[experimental] Ta2O5 (amorphous, film): breakdown field = 3 MV/cm
[experimental] SiO2 (amorphous, fused quartz, typical approximate electric strength of bulk insulator): breakdown field = 0.13 MV/cm
[experimental] Al2O3 (film, anodic oxidation): breakdown field = 4 MV/cm
[experimental] Si (maximum reported value, 300 K): breakdown field = 0.3 MV/cm